Experiment gives Ni0.932Si0.068 a saturation moment per atom of 0.36 μB. Experiment gives NiFe2O4 (inverse spinel, extrapolated to 0 K, 0 K) a saturation moment per atom of 0.329 μB. Experiment gives Rh2MnGe (low temperature compared to Tc) a saturation moment per atom of 0.875 μB. Experiment gives Tb0.2Zr0.8Fe2 (4.2 K) a saturation moment per atom of 0.8 μB.